Values from experiment

Task: give the experimental result for Ca4Ce9(CO3)13F9 (B5S4).
Answer: unit cell a = 7.12 Å, c = 61.23 Å

Q: What unit cell has been measured for PtS2.06 (P-3m1)?
A: a = 3.542 Å, c = 5.043 Å.

Task: give the experimental result for Sr3Cs4H2(P4O12)3 (I-43d).
Answer: unit cell a = 15.455 Å

Q: What unit cell has been measured for Fe2Nb (P63/mmc, powder, C14 Laves)?
A: a = 4.838 Å, c = 7.885 Å.

Task: give the experimental result for Tm6NiGe2S14 (hexagonal).
Answer: unit cell a = 9.532 Å, c = 5.886 Å

Q: What unit cell has been measured for HoAu2In (Im-3m, alpha-Fe type)?
A: a = 3.437 Å.

Task: give the experimental result for ZrSi2 (C49).
Answer: unit cell a = 3.696 Å, b = 14.751 Å, c = 3.655 Å

Q: What unit cell has been measured for NH4NO3 (Pm-3m, G0_8 cubic, phase stable above 125.2 C)?
A: a = 4.41 Å.

Task: give the experimental result for LiTa3O8 (lithiowodginite).
Answer: unit cell a = 9.441 Å, b = 11.516 Å, c = 5.062 Å

Q: What unit cell has been measured for LiBeAs (P4/nmm, ZrSiS type)?
A: a = 3.749 Å, c = 6.219 Å.

Q: What unit cell has been measured for ZnO (powder, hexagonal, conventional powder calcined at 600 C)?
A: a = 3.252 Å, c = 5.208 Å.

Q: What unit cell has been measured for KSbO3 (R-3, E2_2 (ilmenite type))?
A: c = 18.25 Å.